Values from experiment

Bi6Pb4S9Se4 (P2/m, weibullite) | measured | density 7 g/cm³
Sb2O3 (orthorhombic, approximate) | measured | density 5.7 g/cm³
CaSO4 (Cmcm, anhydrite, calculated from X-ray cell) | measured | density 3 g/cm³
Fe3O4 (Fd-3m, magnetite, specific gravity of mineral) | measured | density 5.2 g/cm³
Fe3O4 (Fd-3m, magnetite, specific gravity) | measured | density 5.2 g/cm³
CaSO4 (Cmcm, anhydrite) | measured | density 2.9 g/cm³
S (α (orthorhombic), 298 K) | measured | density 2.1 g/cm³
FeOF (P42/mnm, rutile, X-ray density) | measured | density 4.5 g/cm³
Ca3Al2(SiO4)3 (Ia-3d, garnet (grossularite), natural mineral, specific gravity) | measured | density 3.5 g/cm³
Ti7Cl16 (orthorhombic) | measured | density 3 g/cm³
TiC (ceramic) | measured | density 5 g/cm³
(NH4)2Mg(CrO4)2(H2O)6 (monoclinic) | measured | density 1.8 g/cm³
RbTh2(PO4)3 (Cc, monoclinic) | measured | density 5.8 g/cm³
Ca4Al6O12(SO4) (yeelimite, cubic) | measured | density 2.6 g/cm³
CsI | measured | density 4.5 g/cm³
Al2O3 (α, commercial continuous fibre, 125 um diameter) | measured | density 4 g/cm³
MoOPO4 (P4/n, X-ray density) | measured | density 4.2 g/cm³
NbI4 (orthorhombic, 298 K) | measured | density 5.6 g/cm³
Ta2N (hexagonal close-packed) | measured | density 16 g/cm³
Ca2P2O7(H2O)5 (298 K) | measured | density 2.2 g/cm³
CuBr (γ, 289 K) | measured | density 5.1 g/cm³
CuFe(SO4)2(OH)(H2O)4 (guildite) | measured | density 2.7 g/cm³
LiGaO2 (orthorhombic) | measured | density 4.2 g/cm³
Bi (R-3m, α, rhombohedral, 298 K) | measured | density 9.8 g/cm³
MoO2 (rutile-type) | measured | density 6.5 g/cm³
Np (Im-3m, γ, bcc, phase stable at 576-637 C) | measured | density 18 g/cm³
AgBr (Fm-3m, rock-salt) | measured | density 6.5 g/cm³
Pb2Te3O8 (orthorhombic) | measured | density 7.2 g/cm³
CoAsS (Pca21, cobaltite, calculated from X-ray cell) | measured | density 6.3 g/cm³
Mg3Si2O5(OH)4 (antigorite) | measured | density 2.6 g/cm³
YNbO4 (fergusonite, tetragonal, natural mineral) | measured | density 5.7 g/cm³
KMg3(OH)2Si3AlO10 (phlogopite) | measured | density 2.8 g/cm³